| formula | unit cell, experimental |
|---|---|
| Co(OH)1.5Br0.5 (P-3m1, Cd(OH)2 type) | a = 3.23 Å, c = 5.91 Å |